Experimental results

Experiment gives Fe3C (zero-pressure value from fit to data up to 73 GPa, 300 K) a bulk modulus of 175 GPa.
Experiment gives Nb (from measured elastic constants) a bulk modulus of 171.8 GPa.